Values from experiment

Task: give the experimental result for K2S4O6 (monoclinic).
Answer: standard entropy 310 J/(mol K)

Task: give the experimental result for HfI4 (298.15 K).
Answer: standard entropy 269.9 J/(mol K)

Task: give the experimental result for HgO (yellow, 298 K).
Answer: standard entropy 71.15 J/(mol K)

Task: give the experimental result for Sr3(AsO4)2 (298 K).
Answer: standard entropy 255 J/(mol K)

Task: give the experimental result for SiO2 (cristobalite, 298 K).
Answer: standard entropy 42.68 J/(mol K)

Q: What standard entropy has been measured for BaH2 (298 K)?
A: 67 J/(mol K).

Q: What standard entropy has been measured for CuI (cubic)?
A: 97 J/(mol K).

Task: give the experimental result for BiF3 (298.15 K).
Answer: standard entropy 122.6 J/(mol K)

Q: What standard entropy has been measured for Ba(ClO4)2(H2O)3?
A: 393.3 J/(mol K).

Task: give the experimental result for CsI (cubic, 298 K).
Answer: standard entropy 122.2 J/(mol K)

Q: What standard entropy has been measured for CdTe?
A: 100.42 J/(mol K).

Task: give the experimental result for TlCl (Pm-3m, CsCl type (B2), 298 K).
Answer: standard entropy 111.3 J/(mol K)

Task: give the experimental result for SiO2 (alpha quartz).
Answer: standard entropy 41.84 J/(mol K)

Q: What standard entropy has been measured for NaNO3 (hexagonal, 298 K)?
A: 116.3 J/(mol K).

Q: What standard entropy has been measured for Sb4O6 (cubic, 298 K)?
A: 221 J/(mol K).

Q: What standard entropy has been measured for Tl2O (298.15 K)?
A: 145.3 J/(mol K).